By experiment, one obtains for GaSb (approximate value, 300 K) a hole mobility of 1400 cm²/(V s).

By experiment, one obtains for Si (Fd-3m, diamond structure, guide value for pure material, 298 K) a hole mobility of 500 cm²/(V s).

By experiment, one obtains for IrSb3 (1.1e+19 carriers per cm³, 298 K) a hole mobility of 1320 cm²/(V s).

Measurements on AlSb (F-43m, 1e+19 carriers per cm³, zincblende, 300 K) yield a hole mobility of 175 cm²/(V s).

Measurements on CuFeSe2 (p-type, no anisotropy, 300 K) yield a hole mobility of 20 cm²/(V s).

By experiment, one obtains for InSb (ZnS type) a hole mobility of 1000 cm²/(V s).

By experiment, one obtains for CuGa0.96Ti0.04S2 (film, 5.4e+12 carriers per cm³, chalcopyrite, p-type, Hall) a hole mobility of 22.15 cm²/(V s).

Measurements on Tl2SnTe5 (I4/mcm, 2.8e+19 carriers per cm³, tetragonal, p-type, undoped, Hall, 298 K) yield a hole mobility of 55 cm²/(V s).

Measurements on ZnTe (300 K) yield a hole mobility of 130 cm²/(V s).

Measurements on Cu2ZnSnSe4 (2e+17 carriers per cm³, highest reported, approximate, Hall, 300 K) yield a hole mobility of 40 cm²/(V s).

Measurements on Bi2Te3 (298 K) yield a hole mobility of 500 cm²/(V s).

By experiment, one obtains for CdSe (P63mc, wurtzite, 300 K) a hole mobility of 50 cm²/(V s).

Measurements on C (diamond, p-type doped, highest value achieved) yield a hole mobility of 374 cm²/(V s).

By experiment, one obtains for Si (low doping, 298 K) a hole mobility of 490 cm²/(V s).

By experiment, one obtains for Cd0.3Hg0.7Te (film, 2.5e+18 carriers per cm³, p-type, as-grown by MBE at 160 C, Hall, 300 K) a hole mobility of 70 cm²/(V s).

Measurements on GaSb (film, 1.8e+16 carriers per cm³, undoped p-type MOCVD epilayer, highest value obtained, Hall, 77 K) yield a hole mobility of 1447 cm²/(V s).

By experiment, one obtains for Al0.3Ga0.7As a hole mobility of 100 cm²/(V s).

Measurements on PbTe (4e+18 carriers per cm³, p-type, Ag-doped, 3e17 cm-3 Ag, Hall, 77 K) yield a hole mobility of 8000 cm²/(V s).

By experiment, one obtains for CoO (low oxygen pressure, Hall, 1480 to 1550 K) a hole mobility of 0.06 cm²/(V s).

By experiment, one obtains for SiC (4H, low field, doping below 1e15 cm-3, 298 K) a hole mobility of 120 cm²/(V s).

Measurements on ZnSe (1e+11 carriers per cm³, Cu-doped, Se-fired, average over range, Hall, 403 to 533 K) yield a hole mobility of 16 cm²/(V s).

By experiment, one obtains for Sb2Te3 (along c, 300 K) a hole mobility of 31 cm²/(V s).

By experiment, one obtains for CoO (Hall, 1413 K) a hole mobility of 0.06 cm²/(V s).

Measurements on C (Fd-3m, diamond, natural diamond, highest value, 298 K) yield a hole mobility of 2000 cm²/(V s).